[experimental] Pb0.5Ca0.5(Fe0.5Nb0.5)0.95Sn0.05O3 (ceramic, microwave frequency): static permittivity = 102
[experimental] Ba0.5Sr0.5TiO3 (film, 500 nm thick film, Au and Pt electrodes): static permittivity = 467
[experimental] CeO2 (ceramic, doped with 1 mol% CaO, at 5.48 GHz): static permittivity = 24
[experimental] RbF (Fm-3m, NaCl structure, 350 K): static permittivity = 6.59
[experimental] Na0.78Bi0.22Nb0.78Mg0.1474Ta0.0726O3 (ceramic): static permittivity = 350
[experimental] LiTaO3 (film): static permittivity = 32
[experimental] GaN (P63mc, wurtzite, along c): static permittivity = 10.1
[experimental] SiO2 (amorphous, fused silica, 0 to 1 MHz, 298 K): static permittivity = 3.78
[experimental] LiNbO3 (small alternating voltage, along a, 298 K): static permittivity = 84
[experimental] Cu2O (cuprite, 298 K): static permittivity = 7.6
[experimental] Mg3B7O13Cl (boracite, component eps11, at 500 kHz, 298 K): static permittivity = 14.1
[experimental] LaBa2ZrO5.5 (Fm-3m, at 1 MHz): static permittivity = 21
[experimental] BaZr0.2Ti0.8O3 (ceramic, perovskite, at 1 kHz, 298 K): static permittivity = 10790
[experimental] Al2O3 (film, grown by plasma oxidation): static permittivity = 8
[experimental] ZnSe (below 20 Hz, 296 K): static permittivity = 9.25
[experimental] SiC (α, static (DC), 298 K): static permittivity = 9.7